Measured properties

[lab-measured] Ti0.47V0.53 (Im-3m, polycrystal, β (bcc), VRH average of measured single-crystal constants): Young's modulus = 100.9 GPa